Values from experiment

[measured] Ba3ZnNb1.25Sb0.75O9 (ceramic, at 5 GHz): static permittivity = 30.9
[measured] SiC (P63mc, 6H, along c, 300 K): static permittivity = 10.03
[measured] Ag3SbS3 (pyrargyrite, constant stress, along c): static permittivity = 24.7
[measured] SnO2 (cassiterite, mineral, at 400 MHz): static permittivity = 12.7